Au (for Po, 743 K) by measurement -> diffusion coefficient 1.2e-14 cm²/s
Al2O3 (polycrystal, for Ca, 1640 K) by measurement -> diffusion coefficient 3.1e-09 cm²/s
AlSb (isoconcentration, Cd level 1.3e19 cm-3, for Cd, 1173 K) by measurement -> diffusion coefficient 2.85e-10 cm²/s
Li0.532Ga0.468 (β, 53.2 at.% Li, for Li, 298 K) by measurement -> diffusion coefficient 1.2e-07 cm²/s
SiO2 (amorphous, vitreous silica, for Na, 1273 K) by measurement -> diffusion coefficient 7.9e-06 cm²/s
Ni92.7Si4.5B2.8 (amorphous, apparent, charging current 5 mA/cm2, for H, 298 K) by measurement -> diffusion coefficient 8.4e-11 cm²/s
SiO2 (amorphous, vitreous silica, for As, 1273 K) by measurement -> diffusion coefficient 1e-16 cm²/s
Ag0.751Zn0.249 (for Zn, 1073 K) by measurement -> diffusion coefficient 3.9e-08 cm²/s